composition	bulk modulus (measured) [GPa]
Ge (adiabatic, 298 K)	75